Reported measurements

Researchers measured Ca2B6O11(H2O)13 (inyoite) and found that its density is 1.87 g/cm³.